Values from experiment

Q: What melting point has been measured for B2O3 (α (hexagonal))?
A: 450 °C.